When MgMn1.18Al0.82O4 (spinel, solid solution at the cubic-tetragonal composition boundary, 298 K) is measured, the unit cell is a = 8.34 Å.
Researchers measured CaCO3 (aragonite) and found that its unit cell is a = 4.959 Å, b = 7.964 Å, c = 5.737 Å.
When UAlNi (P-62m, Fe2P type) is measured, the unit cell is a = 6.733 Å.
When Pd14Ag2Te9 (I4/m, powder, lukkulaisvaaraite) is measured, the unit cell is a = 8.96 Å, c = 11.822 Å.
When Nb2O5 (T (orthorhombic), 298 K) is measured, the unit cell is a = 6.175 Å.
Researchers measured BeCO3(H2O)4 and found that its unit cell is a = 5.13 Å, c = 15.8 Å.
When La0.7Sr0.3MnO3 (film, pseudocubic, in-plane, 1150 A film strained on (100) LaAlO3) is measured, the unit cell is a = 3.86 Å.
Researchers measured Mn2Si2O6 (primitive clinopyroxene) and found that its unit cell is a = 9.864 Å, b = 9.179 Å, c = 5.298 Å.